## Ge (single negatively charged vacancy, 420 to 620 K)
Experimental results
vacancy migration energy: 0.42 eV

## Au (Fm-3m, fcc)
Experimental results
vacancy migration energy: 0.71 eV

## W
Experimental results
vacancy migration energy: 1.8 eV

## Ge (singly positive vacancy, irradiated p-type, in dark, from model assignment of annealing stage I, 80 to 140 K)
Experimental results
vacancy migration energy: 0.1 eV

## Mg (assignment to single vacancy uncertain)
Experimental results
vacancy migration energy: 0.52 eV

## AgCl (Fm-3m, rocksalt, no Debye-Hückel correction, for Ag)
Experimental results
vacancy migration energy: 0.32 eV

## Au (approximate, attributed to monovacancies)
Experimental results
vacancy migration energy: 0.9 eV

## Cu (single vacancy)
Experimental results
vacancy migration energy: 0.72 eV

## Si (diamond, neutral vacancy)
Experimental results
vacancy migration energy: 0.45 eV

## W
Experimental results
vacancy migration energy: 1.7 eV

## NaCl (extrinsic region, CdCl2 doped, for Na)
Experimental results
vacancy migration energy: 0.77 eV

## KCl (free vacancy, for K)
Experimental results
vacancy migration energy: 0.72 eV